Measured properties

Task: give the experimental result for Ti (approximate).
Answer: thermal conductivity 15 W/(m K)

Task: give the experimental result for Re (1200 K).
Answer: thermal conductivity 45.7 W/(m K)

Task: give the experimental result for SiC (ceramic, α, pressureless sintered, 0.4 wt% B and 0.5 wt% C additives, about 2% porosity, 1273 K).
Answer: thermal conductivity 35.7 W/(m K)

Q: What thermal conductivity has been measured for Sn0.97Pb0.03Se (lattice part, p-type, 300 K)?
A: 1.22 W/(m K).

Q: What thermal conductivity has been measured for Al2O3 (R-3c, corundum (sapphire), 298 K)?
A: 36 W/(m K).

Task: give the experimental result for CrB2 (298 K).
Answer: thermal conductivity 20.5 W/(m K)

Task: give the experimental result for SiC (CVD material).
Answer: thermal conductivity 300 W/(m K)

Task: give the experimental result for Fe3O4 (300 K).
Answer: thermal conductivity 3.8 W/(m K)

Q: What thermal conductivity has been measured for Nb (Im-3m, bcc, 99.95% pure, 473 K)?
A: 56.5 W/(m K).

Q: What thermal conductivity has been measured for AlN (P63mc, polycrystal, wurtzite, highest value reached)?
A: 260 W/(m K).

Task: give the experimental result for Al2O3 (R-3c, corundum, 1073 K).
Answer: thermal conductivity 9.9 W/(m K)

Q: What thermal conductivity has been measured for Pt (very pure, 293 K)?
A: 71.1 W/(m K).

Task: give the experimental result for Al2O3 (ceramic, commercial sintered ceramic).
Answer: thermal conductivity 28 W/(m K)

Q: What thermal conductivity has been measured for Mn (173 K)?
A: 7 W/(m K).

Task: give the experimental result for SiO1.38C0.32 (amorphous, polymer-derived, pyrolysed at 1100 C, 0.3% open porosity, 0.27% free carbon, 373 K).
Answer: thermal conductivity 1.18 W/(m K)

Task: give the experimental result for CaF2 (fluorite, 422 K).
Answer: thermal conductivity 5.97 W/(m K)